TaS3 (monoclinic, shortest of three S-S pair distances, for S-S) | experimental | bond length 2.068 Å
MnCl2(H2O)2 (Mn-O(water) bond, for Mn-O) | experimental | bond length 2.15 Å
NiCr2O4 (I41/amd, powder, tetragonally distorted spinel, shorter of two independent distances, for Cr-O, 77 K) | experimental | bond length 1.98 Å
Mg3As2 (Ia-3, Tl2O3 type, for Mg-As) | experimental | bond length 2.62 Å
ZnO (mean metal-oxygen distance in coordination shell, for Zn-O) | experimental | bond length 1.978 Å
CaWO4 (I41/a, scheelite, shorter of two Ca-O distances, for Ca-O) | experimental | bond length 2.44 Å
Si3N4 (P31c, α, average Si-N bond length, for Si-N) | experimental | bond length 1.738 Å
Hg2F2 (tetragonal, for Hg-F) | experimental | bond length 2.14 Å
Sc2Cl2N (P-3m1, 1T, for Sc-Cl) | experimental | bond length 2.556 Å
GaN (P63mc, wurtzite, average over the four bonds, for Ga-N) | experimental | bond length 1.951 Å
FeS2 (Pa-3, pyrite, for Fe-S) | experimental | bond length 2.25 Å
Mg2SiO4 (Pnma, forsterite, Si-O1, for Si-O) | experimental | bond length 1.615 Å
MgSO4(H2O)4 (water 3, H2, for O-H) | experimental | bond length 0.99 Å
SiO2 (P42/mnm, stishovite, mean, for Si-O) | experimental | bond length 1.78 Å
Sr2Fe0.97V0.03MoO6 (I4/m, powder, double perovskite, Mo-O(2), 4 bonds per octahedron, for Mo-O, 300 K) | experimental | bond length 1.956 Å
VO2 (P21/c, monoclinic (M), distorted rutile, shortest of six distances in the distorted VO6 octahedron, for V-O) | experimental | bond length 1.7617 Å
CuTeO3(H2O)2 (P212121, teineite, for Te-O) | experimental | bond length 1.88 Å
GaN (P63mc, wurtzite, single apical bond, for Ga-N) | experimental | bond length 1.956 Å
HfSe3 (P21/m, ZrSe3 type, variant B, for Se-Se) | experimental | bond length 2.33 Å
Na0.792K0.008Ba0.2Nb0.8Ti0.2O3 (ceramic, cubic, for Nb-O) | experimental | bond length 1.9787 Å
Al4K12P8 (P-1, in infinite chains, for Al-P) | experimental | bond length 2.43 Å
K7Nb(SO4)6 (R-3, for Nb-O) | experimental | bond length 1.955 Å
EuErCuTe3 (Cmcm, KZrCuS3 type, average over coordination polyhedron, for Cu-Te) | experimental | bond length 2.654 Å
ZrS3 (S2 anion pair, for S-S) | experimental | bond length 2.09 Å
BaCl2 (Pnma, PbCl2 type, for Ba-Cl) | experimental | bond length 3.15 Å
Ca3CrN3 (Cmcm, shortest Cr-N, for Cr-N) | experimental | bond length 1.766 Å
Se (within helical chains, for Se-Se) | experimental | bond length 2.37 Å
Mn3Al2Si3O12 (Ia-3d, garnet, X site, shorter of two sets of four, for Mn-O) | experimental | bond length 2.245 Å
NaZnHP2O7 (shortest metal-oxygen distance, for Zn-O) | experimental | bond length 2.02 Å
K2PtCl6 (Fm-3m, K2PtCl6 type, for Pt-Cl) | experimental | bond length 2.3 Å
NaIn(WO4)2 (P2/c, shortest of six W-O distances, for W-O) | experimental | bond length 1.72 Å
NiPS3 (C2/m, for P-P) | experimental | bond length 2.148 Å